compound & method & activation energy of diffusion [kJ/mol] \\
\hline
Co (for Fe, 1081 to 1396 K) & experiment & 260 \\
W (for W) & experiment & 595 \\